Values from experiment

formula, source, superconducting temperature [K]
LuOs2 (Laves phase), experimental, 3.4